Experimental results

- Pb7Sb8S19 (heteromorphite): monoclinic angle β (measured) 90.83 °